Measured properties

By experiment, one obtains for Ti (polycrystal, α, commercially pure) a Young's modulus of 132.35 GPa.
Measurements on SiO2 (amorphous, silica optical fiber, typical value) yield a Young's modulus of 73 GPa.
Measurements on Ni yield a Young's modulus of 205 GPa.
By experiment, one obtains for (ZrO2)0.97(Y2O3)0.03 (ceramic, tetragonal, dynamic modulus, TZP ceramic 1, 298 K) a Young's modulus of 208 GPa.
By experiment, one obtains for SiC (ceramic, α, sintered) a Young's modulus of 400 GPa.
Measurements on Fe3C (cementite, sample contained some Mn, along [100]) yield a Young's modulus of 262 GPa.
By experiment, one obtains for Pd (Fm-3m, fcc) a Young's modulus of 124 GPa.
Measurements on GaP yield a Young's modulus of 142 GPa.
Measurements on CaF2 (polycrystal, Hill average computed from single-crystal elastic constants, 195 K) yield a Young's modulus of 112.6 GPa.
Measurements on Zn (hcp) yield a Young's modulus of 104.5 GPa.
Measurements on Er (polycrystal, 300 K) yield a Young's modulus of 70.5 GPa.
By experiment, one obtains for GaAs a Young's modulus of 118 GPa.